Measured properties

As measured, H2O (at 589 nm, hexagonal ice) is found to have a refractive index of 1.309.